Reported measurements

Task: give the experimental result for K2Co(NCS)4(H2O)3 (P21212, for N-C).
Answer: bond length 1.15 Å